How wide is the band gap in thorium(IV) phosphide (Th3P4)? It's approximately 0.43 eV.

Thorium(IV) carbide (ThC) has a band gap of 0 eV. It is a metal.